[measured] GaAs (at 10600 nm, r41, unclamped, 298 K): Pockels coefficient = -1.6 pm/V
[measured] Sr0.75Ba0.25Nb2O6 (at 633 nm, tungsten bronze, effective rc = r33-(no/ne)^3 r13, clamped): Pockels coefficient = 1070 pm/V
[measured] CdS (at 3390 nm, r13): Pockels coefficient = 3.5 pm/V
[measured] Ba2NaNb5O15 (r13): Pockels coefficient = 18 pm/V
[measured] LiTaO3 (at 630 nm, r13): Pockels coefficient = 6.9 pm/V
[measured] K1.2Li0.8Nb2O6 (at 633 nm, tetragonal (4mm), r33, unclamped): Pockels coefficient = 78 pm/V
[measured] LiTaO3 (at 633 nm, r13, clamped, 50-86 MHz): Pockels coefficient = 7 pm/V
[measured] LiNbO3 (r33): Pockels coefficient = 32 pm/V
[measured] KH2PO4 (tetragonal (-42m), r63, low frequency): Pockels coefficient = -10 pm/V
[measured] Ba2NaNb5O15 (at 633 nm, r33, low frequency (60 Hz)): Pockels coefficient = 48 pm/V
[measured] KNbO3 (at 633 nm, largest component): Pockels coefficient = 380 pm/V
[measured] ZnS (cubic, -43m, r41, clamped): Pockels coefficient = -2 pm/V
[measured] SiO2 (quartz, r11): Pockels coefficient = 0.29 pm/V
[measured] LiTaO3 (point group 3m, r33, 303 K): Pockels coefficient = 30 pm/V
[measured] LiNbO3 (at 633 nm, r22, adiabatic, about 10 kHz): Pockels coefficient = 6.8 pm/V
[measured] ZnTe (at 800 nm, r41): Pockels coefficient = 4 pm/V
[measured] ZnS (at 3390 nm, zincblende, r41, clamped): Pockels coefficient = 1.4 pm/V
[measured] CdTe (r41): Pockels coefficient = -5.6 pm/V
[measured] CsH2AsO4 (at 700 nm, tetragonal, r63, unclamped): Pockels coefficient = 19 pm/V
[measured] KH2AsO4 (tetragonal, r41): Pockels coefficient = 12 pm/V
[measured] SiO2 (at 633 nm, α, quartz, r11, unclamped): Pockels coefficient = -0.45 pm/V
[measured] LiNbO3 (at 3390 nm, trigonal 3m, r22, clamped): Pockels coefficient = 3.1 pm/V
[measured] Ca2Nb2O7 (at 632.8 nm, r41, clamped, at 60 MHz, 298 K): Pockels coefficient = 2.7 pm/V
[measured] BaTiO3 (tetragonal, r33, unclamped, flux-grown, 293 K): Pockels coefficient = 80 pm/V